By experiment, one obtains for NbI4 (Cmc21, α, paired metal atoms along chain, for Nb-Nb) a bond length of 3.3 Å. Measurements on Tb (P63/mmc, A3 (hcp), for Tb-Tb, 298 K) yield a bond length of 3.5 Å. By experiment, one obtains for UGa (Cmcm, UGa type, orthorhombic, for U-U) a bond length of 2.8 Å. Measurements on K2CrO4 (Pnma, one of three listed Cr-O distances, for Cr-O) yield a bond length of 1.7 Å. Measurements on K2MoOF5(H2O) (average of four F cis to oxo, for Mo-F) yield a bond length of 1.9 Å. Measurements on Gd3Al5O12 (Ia-3d, garnet, dodecahedral site, shorter of two distances, for Gd-O) yield a bond length of 2.3 Å. By experiment, one obtains for Mn0.88CoSi (Pnma, powder, TiNiSi type, d1, one of two nearest Mn-Mn distances, for Mn-Mn, 298 K) a bond length of 3.1 Å. Measurements on Cr (Im-3m, bcc, for Cr-Cr) yield a bond length of 2.5 Å. Measurements on KNa3Al4Si4O16 (P63, nepheline, mean of 9 K-O distances, for K-O) yield a bond length of 3 Å. By experiment, one obtains for NpS (Fm-3m, NaCl type (B1), for Np-S) a bond length of 2.8 Å. Measurements on KMnCl3(H2O)2 (shorter Mn-Cl1' bond in octahedron, for Mn-Cl) yield a bond length of 2.6 Å. Measurements on PrPd3S4 (Pm-3n, powder, NaPt3O4 type, for Pd-S) yield a bond length of 2.4 Å. Measurements on Mn(HSeO4)2 (mean, O is hydrogen-bond acceptor, for Se-O) yield a bond length of 1.6 Å. By experiment, one obtains for SnF4 (terminal F, for Sn-F) a bond length of 1.9 Å. By experiment, one obtains for VF3 (for V-F) a bond length of 1.9 Å. By experiment, one obtains for EuF2 (CaF2 type, for Eu-F) a bond length of 2.5 Å.